- Sc2FeRu1.2Ir3.8B2: Curie temperature (measured) 150 K
- Mn4N (Pm-3m): Curie temperature (measured) 756 K
- PrCo2B2: Curie temperature (measured) 16 K
- NiCr1.5Fe0.5O4 (spinel): Curie temperature (measured) 378 K
- NaFeO2 (Pna21, β, weak ferromagnet): Curie temperature (measured) 723 K
- UNi0.8Fe0.2AlH2 (hydride, approximate H content): Curie temperature (measured) 98 K
- Tb (ferromagnetic to helical transition): Curie temperature (measured) 221 K
- FeNi3 (disordered alloy): Curie temperature (measured) 860 K
- Co0.76Fe1.24P: Curie temperature (measured) 459 K
- Fe80Ni10Zr10 (amorphous): Curie temperature (measured) 359 K
- Cu2MnIn: Curie temperature (measured) 520 K
- Mg0.4Zn0.6Fe2O4 (ceramic, spinel, combustion-synthesised, sintered at 900 C): Curie temperature (measured) 380 K